composition, source, density [g/cm³]
"Cu2O (cuprite, specific gravity, natural mineral)", experimental, 6.12
"PbTeO3 (tetragonal, calculated from X-ray cell)", experimental, 7.59
"La2Hf2O7 (Fd-3m, pyrochlore)", experimental, 7.84
"NaAlSiO4 (soda anorthite, artificial, 298 K)", experimental, 2.563
"H2O (ice, hexagonal, 270 K)", experimental, 0.9175
"PdSi (Pnma, MnP type)", experimental, 7.69
"Ar (solid, frozen solid)", experimental, 1.65
"ThO2 (face-centred cubic, calculated from lattice constant)", experimental, 10.05
"NaBr (Fm-3m, NaCl type)", experimental, 3.21
SrSO4 (orthorhombic), experimental, 3.96
Pr4O4Se3 (X-ray density), experimental, 6.48
"ThB66 (cubic, theoretical density)", experimental, 2.92